Measurements on Al2O3 (R-3c, at 599580 nm, sapphire, at 500 GHz) yield a birefringence of 0.33922.

Measurements on CdSe (positive (ne > no)) yield a birefringence of 0.019.

By experiment, one obtains for FeAsO4(H2O)2 (at 589 nm, scorodite) a birefringence of 0.029.

Measurements on K2Co(SO4)2(H2O)6 (at 589 nm, monoclinic Tutton's salt) yield a birefringence of 0.0197.

Measurements on BeAl2O4 (Pnma, at 589 nm, chrysoberyl) yield a birefringence of 0.009.

By experiment, one obtains for Mg(OH)2 (P-3m1, at 589 nm, brucite) a birefringence of 0.02.

By experiment, one obtains for Be3Al2Si6O18 (beryl, flux-grown synthetic emerald) a birefringence of 0.003.

By experiment, one obtains for Al2O3 (R-3c, at 589 nm, corundum, ruby and sapphire) a birefringence of 0.008.